In the laboratory, Fe9O3(Si6O17)(OH)5 (P21/c, deerite) shows a density of 3.84 g/cm³.
According to lab measurements, Ge (diamond cubic) has a density of 5.36 g/cm³.
In the laboratory, KBr (rocksalt) shows a density of 2.75 g/cm³.
According to lab measurements, Li0.5Fe2.5O4 (spinel, theoretical (X-ray) density) has a density of 4.658 g/cm³.
According to lab measurements, Pb2Pd(SeO3)2Cl2 (monoclinic, calculated from X-ray cell) has a density of 5.897 g/cm³.
According to lab measurements, Na3AsO4(H2O)12 has a density of 1.8 g/cm³.
According to lab measurements, OsS2 (Pa-3, erlichmanite (pyrite type), calculated from X-ray cell) has a density of 9.59 g/cm³.
According to lab measurements, Mg2B6O11(H2O)15 (kurnakovite) has a density of 1.8 g/cm³.
According to lab measurements, Dy3Ru4Al12 (P63/mmc, Gd3Ru4Al12 type, 298 K) has a density of 6.3 g/cm³.
In the laboratory, MgCO3 (magnesite) shows a density of 3.05 g/cm³.
In the laboratory, CaSO4 (anhydrite) shows a density of 2.92 g/cm³.
According to lab measurements, Y3Fe5O12 (garnet) has a density of 5.165 g/cm³.
In the laboratory, PbTiO3 (tetragonal, 293 K) shows a density of 7.95 g/cm³.
According to lab measurements, As2O3 (arsenolite, 298 K) has a density of 3.869 g/cm³.
In the laboratory, Co2F6(H2O)2 shows a density of 2.19 g/cm³.
In the laboratory, VOF (P42/mnm, rutile, X-ray density) shows a density of 4.41 g/cm³.
In the laboratory, NH4NO2 (solid, approximate value) shows a density of 1.48 g/cm³.
In the laboratory, KClO3 (printed as specific gravity, 293 K) shows a density of 2.3 g/cm³.
In the laboratory, Si2N2O (orthorhombic, theoretical (full) density) shows a density of 2.81 g/cm³.
In the laboratory, ReF7 (cubic, 298 K) shows a density of 4.32 g/cm³.
In the laboratory, Ni0.459Co0.254Fe0.240Mo0.047 (composition taken as weight percent, balance Fe) shows a density of 8.66 g/cm³.
In the laboratory, Au (approximate value) shows a density of 19.3 g/cm³.
In the laboratory, BaAl2Si2O8 (monoclinic celsian, 298 K) shows a density of 3.39 g/cm³.
In the laboratory, TaF5 (monoclinic, 298 K) shows a density of 5 g/cm³.